## Ag ((111) face, fcc)
Measured results
work function: 4.74 eV